{"formula": "Y6CrSi2S14", "source": "experimental", "unit cell": "a = 9.74 Å, c = 5.68 Å"}